Experimental results

ZrO2 (Zr 3d5/2, for Zr) | measured | core-level binding energy 182.6 eV